Experiment gives ZnS (F-43m, zincblende, 300 K) a band gap of 3.68 eV.

Experiments find that CdBr2 has a band gap of 4.5 eV.

Experiments find that GaN (excitonic luminescence) has a band gap of 3.5 eV.

Experiment gives Si (0 K) a band gap of 1.17 eV.

Experiments find that Cs2MnGe3S8 (monoclinic) has a band gap of 2.93 eV.

Experiment gives CdSe (bulk) a band gap of 1.7 eV.

Experiment gives Fe2GeS4 (direct) a band gap of 1.36 eV.

Experiments find that AlN (P63mc, wurtzite, gap at the zone centre) has a band gap of 6.28 eV.

Experiment gives BN (F-43m, zincblende, indirect) a band gap of 6.36 eV.

Experiment gives GaAs (direct, high-purity undoped, optical absorption, 294 K) a band gap of 1.44 eV.

Experiment gives GaN (low temperature, relaxed (strain-free)) a band gap of 3.5 eV.

Experiments find that Zn0.94Ge0.94Ga0.12N2 (film, onset of inelastic loss, cation disorder likely, XPS N 1s energy loss) has a band gap of 3.1 eV.

Experiment gives Cu2ZnSiSe4 (Pmn21, wurtz-stannite, indirect, E parallel to c, extrapolated to 0 K, 0 K) a band gap of 2.2 eV.

Experiment gives Ge2Sb2Te5 (amorphous) a band gap of 0.73 eV.

Experiments find that Hg3Bi2S2Cl8 (monoclinic, approximate) has a band gap of 3.26 eV.

Experiments find that PbSe (Fm-3m, direct, 4.2 K) has a band gap of 0.14 eV.

Experiment gives AlP (zincblende, approximate) a band gap of 2.5 eV.

Experiments find that CuInSe2 (film, 1.8e+16 carriers per cm³, electrodeposited, Se-annealed, Cu-poor with Cu/In = 0.79) has a band gap of 0.99 eV.

Experiments find that Cu3BiS3 (indirect, approximate, optical absorption) has a band gap of 1.2 eV.

Experiments find that CuSbSe2 (approximate value) has a band gap of 1.09 eV.

Experiments find that Cu0.99In0.01WO4 (polycrystal, approximate, In-doped n-type) has a band gap of 2.0 eV.

Experiment gives Ga0.05In0.95As (direct, n = 1e17 to 4e17 cm-3, optical absorption and luminescence, 300 K) a band gap of 0.37 eV.

Experiment gives CdSe (zincblende) a band gap of 1.67 eV.

Experiment gives BN (cubic, indirect, 298 K) a band gap of 6.4 eV.